Laboratory data

As measured, KFe3(Si3Fe)O10(OH)2 (1M mica, mean over O and OH, octahedral M1 site, for Fe-O) is found to have a bond length of 2.107 Å.

Tl2Ba2Ca2Cu3O10 (I4/mmm, tetragonal Tl-2223, for Tl-O, 298 K) was studied experimentally, and its bond length equals 1.92 Å.

As measured, KAl3(SO4)2(OH)6 (alunite, mean of 12 K-O, for K-O) is found to have a bond length of 2.85 Å.

MgMoO4(H2O)5 (P-1, triclinic, mean in MoO4 tetrahedron, for Mo-O) was studied experimentally, and its bond length equals 1.756 Å.